Measured properties

formula & method & effective paramagnetic moment [μB] \\
\hline
DyFe2Al10 (Curie behaviour above 50 K, for Dy) & experiment & 11 \\
Ni (Curie-Weiss fit above Tc, for Ni) & experiment & 1.6 \\
UBi (for U) & experiment & 4.1 \\
TiCl3 (value at 300 K, reduced by Ti-Ti interactions, for Ti, 300 K) & experiment & 1.3 \\
YMnO3 (orthorhombic, for Mn) & experiment & 5 \\
CeS (apparent moment at ordinary temperatures, for Ce) & experiment & 2.8 \\
Ho (for Ho) & experiment & 11 \\
DyNi2B2C (for Dy) & experiment & 10 \\
KFeCl3 (Pnma, for Fe) & experiment & 5.5 \\
CrF3 (for Cr) & experiment & 3.9 \\
MoCl4 (P-31c, approximate, Curie-Weiss fit, for Mo) & experiment & 2.4 \\
K3Mo(CN)8 (for Mo) & experiment & 1.7 \\